{"formula": "FeS2 (Pa-3, pyrite, 298 K)", "source": "measured", "formation enthalpy [kJ/mol]": -178}
{"formula": "PtBr4 (298 K)", "source": "measured", "formation enthalpy [kJ/mol]": -135.1}
{"formula": "CaO (lime, 298 K)", "source": "measured", "formation enthalpy [kJ/mol]": -634.26}
{"formula": "As2O3 (P21/c, claudetite, 298 K)", "source": "measured", "formation enthalpy [kJ/mol]": -655.88}
{"formula": "GdOCl (tetragonal, 298 K)", "source": "measured", "formation enthalpy [kJ/mol]": -983.7}
{"formula": "Sb6O13 (298 K)", "source": "measured", "formation enthalpy [kJ/mol]": -2805.8}
{"formula": "CaO (Fm-3m, NaCl type, 298 K)", "source": "measured", "formation enthalpy [kJ/mol]": -635.1}
{"formula": "TaC0.749 (298 K)", "source": "measured", "formation enthalpy [kJ/mol]": -120.2}
{"formula": "CaH2 (orthorhombic, 298 K)", "source": "measured", "formation enthalpy [kJ/mol]": -186.3}
{"formula": "HfO2 (monoclinic, 298 K)", "source": "measured", "formation enthalpy [kJ/mol]": -1113}
{"formula": "CuO (298 K)", "source": "measured", "formation enthalpy [kJ/mol]": -155.8}
{"formula": "VO2Cl (298 K)", "source": "measured", "formation enthalpy [kJ/mol]": -756}
{"formula": "NaNO2 (298 K)", "source": "measured", "formation enthalpy [kJ/mol]": -358.65}
{"formula": "NiO (298 K)", "source": "measured", "formation enthalpy [kJ/mol]": -245}
{"formula": "MnSe", "source": "measured", "formation enthalpy [kJ/mol]": -154.9}
{"formula": "ThC2 (α, monoclinic)", "source": "measured", "formation enthalpy [kJ/mol]": -117}
{"formula": "Ag2S (acanthite, 298.15 K)", "source": "measured", "formation enthalpy [kJ/mol]": -32.6}
{"formula": "TiCl2 (298 K)", "source": "measured", "formation enthalpy [kJ/mol]": -515.7}
{"formula": "AlSb (cubic, 298 K)", "source": "measured", "formation enthalpy [kJ/mol]": -50.2}
{"formula": "ZrN", "source": "measured", "formation enthalpy [kJ/mol]": -336.5}
{"formula": "Sr(ClO3)2 (orthorhombic)", "source": "measured", "formation enthalpy [kJ/mol]": -744}
{"formula": "FeO", "source": "measured", "formation enthalpy [kJ/mol]": -272}
{"formula": "SnSe", "source": "measured", "formation enthalpy [kJ/mol]": -88.6}
{"formula": "CaSO3 (298 K)", "source": "measured", "formation enthalpy [kJ/mol]": -1156}
{"formula": "Li3Bi", "source": "measured", "formation enthalpy [kJ/mol]": -234}
{"formula": "CrN (298 K)", "source": "measured", "formation enthalpy [kJ/mol]": -117.6}
{"formula": "Fe2O3 (hematite, 298 K)", "source": "measured", "formation enthalpy [kJ/mol]": -822.2}
{"formula": "Ca9.84(PO4)5.49(CO3)0.51F2.20 (apatite, 298.15 K)", "source": "measured", "formation enthalpy [kJ/mol]": -13390}
{"formula": "ZrB2 (recommended value, 298.15 K)", "source": "measured", "formation enthalpy [kJ/mol]": -322.6}
{"formula": "C (Fd-3m, diamond, relative to graphite, 298 K)", "source": "measured", "formation enthalpy [kJ/mol]": 1.88}
{"formula": "AgI (298 K)", "source": "measured", "formation enthalpy [kJ/mol]": -61.84}
{"formula": "Fe2SiO4 (Pnma, fayalite, 298.15 K)", "source": "measured", "formation enthalpy [kJ/mol]": -1438}